Measured properties

compound	density (experimental) [g/cm³]
K2Ni(CN)4(H2O) (284 K)	1.875
Rb2O2 (orthorhombic)	3.65
Tl2Cu(CO3)2 (P21/c)	6.21
ZnSO4 (Pnma, zinkosite, 298 K)	3.883
Ti2AlN (hexagonal H phase, calculated from lattice parameters)	4.3
Cu2AsO4(OH) (olivenite)	4.38
GaTlSnS4 (β, cubic)	4.732
NH4VO3 (listed as specific gravity)	2.326
Ag50Cu50 (amorphous, metallic glass)	9.75
BeSO4(H2O)4 (283 K)	1.7
Pu5Si3	11.982
(NH4)2Sr(PO3)4 (I-4, tetragonal)	2.48
GaSb (F-43m, zincblende, 300 K)	5.6
V (Im-3m, polycrystal, bcc, powder-sintered, 99.8% purity)	6.054
Sn (grey)	5.79
LiAlSiO4 (eucryptite)	2.6
H2O (R-3, ice II, quenched, metastable at 1 atm, 98 K)	1.17
TiRh3	10.51
Rh2Si	9.9
SrO	4.9
SrZrO3 (Pm-3m, cubic perovskite, theoretical density, 1443 K)	5.26
Na3PO4(H2O)12	1.65
NH4SCN (P21/c)	1.305
Tl (α, hexagonal, 293 K)	11.85